Measured properties

- LiNbO3 (from extensional vibration mode, 298 K): piezoelectric coefficient d22 (measured) 20.8 pC/N
- LiNbO3: piezoelectric coefficient d22 (measured) 20.77 pC/N
- BiB3O6 (converse effect, axis 2 along monoclinic unique axis): piezoelectric coefficient d22 (measured) -39.5 pC/N